Experiments find that Re (P63/mmc, (0001) face, hcp, highest reported value) has a work function of 5.5 eV.